Laboratory data

[experimental] LiF (W-doped scintillator): linear thermal expansion coefficient = 37 10⁻⁶/K
[experimental] Mg2Al4Si5O18 (ceramic, cordierite): linear thermal expansion coefficient = 2.2 10⁻⁶/K
[experimental] C (Fd-3m, diamond, 298 to 1073 K): linear thermal expansion coefficient = 3.1 10⁻⁶/K
[experimental] Al2O3 (α, 1255 to 2033 K): linear thermal expansion coefficient = 11.9 10⁻⁶/K
[experimental] AgBr (313 K): linear thermal expansion coefficient = 34.7 10⁻⁶/K
[experimental] CoO (mean): linear thermal expansion coefficient = 15 10⁻⁶/K
[experimental] Ta (commercially pure, 1366 K): linear thermal expansion coefficient = 6.48 10⁻⁶/K
[experimental] Pu (ε, 763 to 823 K): linear thermal expansion coefficient = 36.5 10⁻⁶/K